compound, source, Vickers hardness [kgf/mm²]
B (298 K), measured, 2500
"Ir (99.93% Ir, vacuum annealed 1.5 h at 2000 C, 873 K)", measured, 129
Mo0.988Pt0.012 (77 K), measured, 475